According to lab measurements, Al2O3 (ceramic, 99% alumina, typical grade, 300 to 600 K) has a thermal conductivity of 24 W/(m K). According to lab measurements, CoSb3 (polycrystal, p-type, nanograined, chemically synthesised, hot-pressed at 450 C, 298 K) has a thermal conductivity of 1.7 W/(m K). In the laboratory, Ge0.3Si0.7 (p-type, 1.8e20 cm-3 B, 1173 K) shows a thermal conductivity of 4.6 W/(m K). According to lab measurements, Na0.46Ca0.54Al1.54Si2.46O8 (labradorite, bulk average, natural mineral, from water-saturated powder) has a thermal conductivity of 1.5 W/(m K). According to lab measurements, ThO2 (Fm-3m, fluorite, 1273 K) has a thermal conductivity of 3 W/(m K). According to lab measurements, CdTe (undoped, 298 K) has a thermal conductivity of 7.5 W/(m K). According to lab measurements, TiO2 (corrected to zero porosity, 373 K) has a thermal conductivity of 6.5 W/(m K). According to lab measurements, Be (323 K) has a thermal conductivity of 178 W/(m K). In the laboratory, H2O (ice, 253 K) shows a thermal conductivity of 2.6 W/(m K). According to lab measurements, Bi6Cu2Se3.6Cl0.4O6 (polycrystal, lattice part, perpendicular to sintering pressure, 873 K) has a thermal conductivity of 0.6 W/(m K). In the laboratory, Tm (in the basal plane, 300 K) shows a thermal conductivity of 14 W/(m K). In the laboratory, Gd2Zr2O7 (ceramic, fluorite, 973 K) shows a thermal conductivity of 1.6 W/(m K). According to lab measurements, BeO (ceramic, 99.5% pure, 298 K) has a thermal conductivity of 230 W/(m K). According to lab measurements, Bi (purest, 173 K) has a thermal conductivity of 13 W/(m K). In the laboratory, Cd (273 K) shows a thermal conductivity of 93 W/(m K). According to lab measurements, Bi0.5Sb1.5Te3 (p-type, 300 K) has a thermal conductivity of 1.1 W/(m K). In the laboratory, Al2O3 (ceramic, 3-7% porosity, 1273 K) shows a thermal conductivity of 5.9 W/(m K). In the laboratory, PbTe (lattice part, 298 K) shows a thermal conductivity of 2.4 W/(m K). In the laboratory, S (orthorhombic, room temperature or 0-100 C mean) shows a thermal conductivity of 0.29 W/(m K). In the laboratory, CrN (approximate value, 294 K) shows a thermal conductivity of 12 W/(m K). According to lab measurements, Li (374 K) has a thermal conductivity of 75 W/(m K). In the laboratory, TiC (ceramic, 773 K) shows a thermal conductivity of 36 W/(m K). In the laboratory, Zn0.98Ga0.02O (approximate, gel combustion synthesis, 1073 K) shows a thermal conductivity of 3.5 W/(m K). According to lab measurements, ThO2 (ceramic, 773 K) has a thermal conductivity of 6 W/(m K).